Laboratory data

Researchers measured Si ((100) face) and found that its Vickers hardness is 1000 kgf/mm².
Researchers measured NiTeSe (P-3m1, kitkaite) and found that its Vickers hardness is 110 kgf/mm².
When Fe80P16C3B1 (amorphous) is measured, the Vickers hardness is 730 kgf/mm².
When Zr60Al20Ni20 (amorphous, bulk metallic glass) is measured, the Vickers hardness is 549 kgf/mm².
When Al2O3 (R-3c, sapphire, synthetic sapphire, 50 g load) is measured, the Vickers hardness is 2720 kgf/mm².
When Cr23C6 (complex cubic, microhardness, 50 g load) is measured, the Vickers hardness is 1650 kgf/mm².
When W (bcc, HV 30, 273 K) is measured, the Vickers hardness is 450 kgf/mm².
When CrB2 (ceramic, hexagonal) is measured, the Vickers hardness is 1700 kgf/mm².
When Al2O3 (R-3c, corundum, approximate value) is measured, the Vickers hardness is 2400 kgf/mm².
When MgAl2O4 (873 K) is measured, the Vickers hardness is 1200 kgf/mm².
Researchers measured KB5O8(H2O)4 (5 g load, along a) and found that its Vickers hardness is 64.4 kgf/mm².
When Si3N4 (ceramic, hot pressed) is measured, the Vickers hardness is 2000 kgf/mm².
When Cu (polycrystal, electrodeposited, pyrophosphate bath, as deposited) is measured, the Vickers hardness is 92 kgf/mm².
Researchers measured CrB2 and found that its Vickers hardness is 1800 kgf/mm².
When Cr2N (hexagonal, HV 0.05) is measured, the Vickers hardness is 1570 kgf/mm².
When HfO2 (monoclinic, CO2-laser melted and rapidly solidified) is measured, the Vickers hardness is 970 kgf/mm².
When MgO (ceramic, HV2.5 load, dense) is measured, the Vickers hardness is 500 kgf/mm².
When Pd0.919Cu0.081 (annealed at 800 C, quenched, approximate) is measured, the Vickers hardness is 60 kgf/mm².
Researchers measured WC and found that its Vickers hardness is 1720 kgf/mm².
When Pt (film, as electroplated from molten cyanide salt) is measured, the Vickers hardness is 70 kgf/mm².
Researchers measured CuInS2 (I-42d, roquesite) and found that its Vickers hardness is 241 kgf/mm².
Researchers measured Pd0.90Rh0.10 (before hydrogen cycling) and found that its Vickers hardness is 76 kgf/mm².
When BN (ceramic, hexagonal, graphite-like, hot-pressed, 92% dense, 97% pure) is measured, the Vickers hardness is 30 kgf/mm².
When Si3N4 (HV0.1 (0.1 kgf load)) is measured, the Vickers hardness is 1760 kgf/mm².